Q: What defect level above the valence band has been measured for Si (hole trap, p-type, Mo-implanted, approximate, for Mo)?
A: 0.3 eV.